Reported measurements

composition, source, superconducting temperature [K]
Ir2Y3, experimental, 1.6
La5Rh4, experimental, 1.2
"Ru2Sc1.2 (P63/mmc, C14)", experimental, 1.7
Li2Pt3B (P4332), experimental, 2.7
UCo, experimental, 1.2
Ti78Nb20Sn2 (cold-worked), experimental, 6.6
"(V0.933Cr0.067)3Ga (Pm-3n, Cr3Si type)", experimental, 13
RbHgC8 (stage-two), experimental, 1.5
"Hg0.8Tl0.2Ba2CaCu2O6.305 (ceramic, oxygen annealed)", experimental, 110
"Bi2Sr2CaCu2O8 (Bi2212, optimally doped, oxygen content 8+delta)", experimental, 93
"YBa2Cu3O7 (ceramic, orthorhombic, oxygen content 7-δ)", experimental, 92
Ir2Y, experimental, 2.2